Reported measurements

## YBa2Cu3O7 (film, zero resistance, approximate, film on (100) SrTiO3 annealed at 850 C)
Measured results
superconducting temperature: 90 K

## IrSiTh (tI12 (LaPtSi type))
Measured results
superconducting temperature: 6.5 K

## La1.85Ca0.15CuO4 (transition midpoint; nominal O4)
Measured results
superconducting temperature: 19.5 K

## Tl2Ba2Ca2Cu3O10 (film)
Measured results
superconducting temperature: 116 K